| Crystal | $E_g$ (eV) |
|---|---|
| Cu₃Au | 0 |
| CuBaSiTe₃ | 1.65 |
| Cu₃AsS₃ | 1.0 |
| Cu₃Pd | 0 |
| CuSCN | 3.5 |
| RbCuTeS₃ | 1.95 |